Reported measurements

composition, source, standard entropy [J/(mol K)]
NpSb (298.15 K), measured, 101.4
KHCO3 (298 K), measured, 116
"NaAlSi2O6(H2O) (analcime, 298 K)", measured, 223.8
"SiO2 (alpha cristobalite, 298 K)", measured, 43.4
"MgCe (cubic, 298 K)", measured, 105.6
"Se (crystalline, 298.15 K)", measured, 41.26
Cu3AsS3 (298 K), measured, 254
UO2(NO3)2(H2O)3 (298.15 K), measured, 367.9
"MnBr2 (hexagonal, 298 K)", measured, 138.1
GeO (298 K), measured, 52.34
"As2O3 (cubic (arsenolite), 298 K)", measured, 107
Ag2O (298 K), measured, 122
"Ag (Fm-3m, fcc, 298 K)", measured, 42.55
RbF (298 K), measured, 74
TiB2 (298 K), measured, 28
MoCl3, measured, 118.16
Be13U (298.15 K), measured, 180.1
"Fe2O3 (α, 298 K)", measured, 87.4
AgIO3, measured, 149.37
"EuF3 (orthorhombic, 298 K)", measured, 108.8
"Li2WO4 (hexagonal, 298 K)", measured, 113
RbCl (298 K), measured, 95
"AlO(OH) (α, orthorhombic, 298.15 K)", measured, 35
"Ta2C (hexagonal, 298 K)", measured, 81.6